Reported measurements

[experimental] AgCl (Fm-3m, NaCl type, 298 K): elastic constant C11 = 60.1 GPa
[experimental] InAs (F-43m, zincblende, 298 K): elastic constant C11 = 83 GPa
[experimental] TlCl0.7Br0.3 (cubic, 298 K): elastic constant C11 = 39.7 GPa
[experimental] Mo (293 K): elastic constant C11 = 441 GPa
[experimental] Rb (298 K): elastic constant C11 = 2.96 GPa
[experimental] Ti (P63/mmc, hcp, 298 K): elastic constant C11 = 162.4 GPa
[experimental] NaCl: elastic constant C11 = 48 GPa
[experimental] Fe (Im-3m, bcc, 298 K): elastic constant C11 = 237 GPa
[experimental] NH4Cl (solid, 250 K): elastic constant C11 = 36.89 GPa
[experimental] Ti0.47V0.53 (bcc): elastic constant C11 = 167.6 GPa
[experimental] Al2Gd: elastic constant C11 = 161 GPa
[experimental] GaSb (302 K): elastic constant C11 = 89.7 GPa
[experimental] NaCl (cubic, 298 K): elastic constant C11 = 49.5 GPa
[experimental] Re (P63/mmc, hcp, adiabatic, 298 K): elastic constant C11 = 617.73 GPa
[experimental] PbS (cubic): elastic constant C11 = 139 GPa
[experimental] CsBr (cubic, 298 K): elastic constant C11 = 30.7 GPa
[experimental] NaBr (Fm-3m, NaCl type, adiabatic, 298 K): elastic constant C11 = 40.37 GPa
[experimental] Fe (Im-3m, bcc, 298 K): elastic constant C11 = 231.4 GPa
[experimental] SiO2 (quartz, trigonal): elastic constant C11 = 86.7 GPa
[experimental] SiC (hexagonal): elastic constant C11 = 502 GPa
[experimental] ZrSiO4 (zircon): elastic constant C11 = 423 GPa
[experimental] CuGe2P3 (F-43m, E1, F-43m, 291 K): elastic constant C11 = 136.6 GPa
[experimental] Te (trigonal, 293 K): elastic constant C11 = 35.9 GPa
[experimental] CdTe: elastic constant C11 = 53 GPa
[experimental] Pb5(SiO4)(VO4)2 (hexagonal, 293 K): elastic constant C11 = 77 GPa
[experimental] NaCl (halite, 298 K): elastic constant C11 = 49.1 GPa
[experimental] Cu (Fm-3m, fcc): elastic constant C11 = 169 GPa
[experimental] Mg0.8Fe0.2SiO3 (orthorhombic pyroxene, 298 K): elastic constant C11 = 228.6 GPa
[experimental] Si (80 K): elastic constant C11 = 168 GPa
[experimental] Mg0.75Fe0.36Al1.90O4 (spinel (pleonaste)): elastic constant C11 = 269.5 GPa
[experimental] FeGe2 (tetragonal, 293 K): elastic constant C11 = 244.4 GPa
[experimental] HgSe (298 K): elastic constant C11 = 59.5 GPa